Laboratory data

compound & method & ordered moment [μB] \\
\hline
Fe (γ, for Fe) & experiment & 0.5 \\
Cr2As (P4/nmm, Cu2Sb type, site M(I), for Cr) & experiment & 0.4 \\
LaFeO3 (perovskite, for Fe) & experiment & 4.6 \\
V2O3 (approximate; antiferromagnetic insulating phase, for V) & experiment & 1.2 \\
PrFe2Si2 (for Pr, along c, 4.2 K) & experiment & 1.5 \\
YBa2Cu3O6 (Cu2 plane site, low temperature, anisotropic form factor, for Cu, along [100]) & experiment & 0.52 \\
Sm2Fe17N3 (R-3m, Th2Zn17 type, rhombohedral, 18h site, for Fe) & experiment & 2.4 \\
La0.6Sr0.4FeO2.936 (powder, rhombohedral, air-quenched from 1000 C, for Fe, 298 K) & experiment & 2.44 \\
ErFe2Ni (powder, Er 3a site, 38 deg from c, for Er, 300 K) & experiment & 2.85 \\
Fe2O3 (R-3c, α, for Fe, 4.2 K) & experiment & 4.9 \\
GdAlO3 (below 0.83 of the Néel temperature, for Gd) & experiment & 6.1 \\
Fe0.03Pd0.97 (disordered fcc, for Pd) & experiment & 0.15 \\
DyNi2B2C (for Dy, along [110], 1.7 K) & experiment & 8.62 \\
VOCl (Pmmn, orthorhombic, for V, 4 K) & experiment & 1.48 \\
PrCu2Si2 (for Pr) & experiment & 2.5 \\
CrAs (for Cr) & experiment & 1.7 \\
Er3Ga5O12 (garnet, extrapolated to 0 K, for Er) & experiment & 5.9 \\
Fe3O4 (powder, A (tetrahedral) site, room temperature uncertain, for Fe, 298 K) & experiment & 4 \\
Ho3Fe5O12 (Ia-3d, powder, garnet, octahedral a site, for Fe, 4.2 K) & experiment & 4.01 \\
SrCoO3 (Pm-3m, cubic perovskite, high-pressure synthesis, for Co) & experiment & 2.5 \\
FeTe (for Fe) & experiment & 2 \\
KMnF3 (P4/mbm, tetragonal, for Mn, 4.2 K) & experiment & 5.06 \\
YBa2Cu3O6 (for Cu) & experiment & 0.48 \\
Cr (for Cr) & experiment & 0.41 \\